Cu0.706Zn0.294 (polycrystal, 30 wt% Zn, initial coarse-grained state) | lab-measured | unit cell a = 3.68 Å
YOCl (P4/nmm, tetragonal, PbFCl type) | lab-measured | unit cell a = 3.91 Å, c = 6.61 Å
PuS (Fm-3m, NaCl type) | lab-measured | unit cell a = 5.54 Å
ZrOS (P213, cubic) | lab-measured | unit cell a = 5.7 Å
Cr3O4 (tetragonal) | lab-measured | unit cell a = 6.14 Å
TaFe2 (P63/mmc, MgZn2 type (C14)) | lab-measured | unit cell a = 4.85 Å, c = 7.9 Å
Cd(NO3)2(H2O)4 (orthorhombic) | lab-measured | unit cell a = 5.83 Å, b = 25.75 Å, c = 10.99 Å
As4S5 (uzonite) | lab-measured | unit cell a = 7.98 Å, b = 8.1 Å, c = 7.14 Å
Sr2FeCoO6 (I4/m, double perovskite) | lab-measured | unit cell a = 5.46 Å, c = 7.71 Å
HfI3 | lab-measured | unit cell a = 7.22 Å, c = 6.59 Å
Sr(Cd0.5Re0.5)O3 (orthorhombic perovskite) | lab-measured | unit cell a = 5.73 Å, b = 8.16 Å, c = 5.81 Å
U (orthorhombic, 298 K) | lab-measured | unit cell a = 4.95 Å, b = 5.87 Å
ZnFe2O4 | lab-measured | unit cell a = 8.44 Å
AlP (F-43m, sphalerite, 298 K) | lab-measured | unit cell a = 5.45 Å
Rh2O3 (II, high-pressure form) | lab-measured | unit cell a = 7.24 Å, b = 5.17 Å, c = 5.38 Å
CsPr(SO4)2 (monoclinic, unique axis c, gamma = 113 deg 13 min) | lab-measured | unit cell a = 9.41 Å, b = 7.88 Å, c = 5.39 Å
BiNiO3 (triclinic) | lab-measured | unit cell a = 5.38 Å, b = 5.65 Å, c = 7.71 Å
Mn0.33TaS2 (P6322) | lab-measured | unit cell a = 5.76 Å
S (α (yellow, orthorhombic), 293 K) | lab-measured | unit cell a = 10.5 Å, b = 12.95 Å, c = 24.6 Å
Al2(UO2)3(PO4)2(OH)6(H2O)10 (phuralumite, monoclinic) | lab-measured | unit cell a = 13.87 Å
Pu (Fm-3m, fcc, phase stable above 320 C) | lab-measured | unit cell a = 4.64 Å
SmFe4.4Ga7.6 (I4/mmm, ThMn12 type) | lab-measured | unit cell a = 8.74 Å, c = 5.1 Å
(NH4)8Co2(B4P8O30(OH)4) (triclinic) | lab-measured | unit cell a = 9.69 Å, b = 9.87 Å, c = 10.01 Å
Sr5(CrO4)3(Cu0.586O) (P63/m, apatite) | lab-measured | unit cell a = 10.03 Å, c = 7.46 Å